AlP (F-43m, zincblende) by measurement -> melting point 2530 °C
CaTiO3 (perovskite, monoclinic (pseudocubic)) by measurement -> melting point 1980 °C
CuI by measurement -> melting point 588 °C
ScN (face-centred cubic) by measurement -> melting point 2600 °C
Cu2S (chalcocite) by measurement -> melting point 1130 °C
SbI3 (trigonal) by measurement -> melting point 165 °C
H3PO4 (orthorhombic) by measurement -> melting point 41.8 °C
V2O3 by measurement -> melting point 1980 °C
Ni0.889Cr0.111 by measurement -> melting point 1427 °C
MgCr2O4 by measurement -> melting point 2350 °C
ZrO2 by measurement -> melting point 2687 °C
FeSn2 (I4/mcm, CuAl2 type, incongruent, peritectic) by measurement -> melting point 496 °C
CaCl2(H2O)6 (incongruent) by measurement -> melting point 29.7 °C
Li7Th6F31 (incongruent) by measurement -> melting point 597 °C
Zn2SiO4 (R-3, willemite) by measurement -> melting point 1510 °C
LiF by measurement -> melting point 841 °C
Nd2Te3 (I-43d, Th3P4 type, incongruent) by measurement -> melting point 1550 °C
Cu(ClO4)2(H2O)6 (triclinic) by measurement -> melting point 82 °C
Al2O3 (rhombohedral) by measurement -> melting point 2050 °C
Na2CO3 by measurement -> melting point 864 °C
CsMgF3 by measurement -> melting point 739 °C
Na2ThF6 (α) by measurement -> melting point 708 °C
SnCl4 by measurement -> melting point -30.2 °C
TaB2 by measurement -> melting point 3097 °C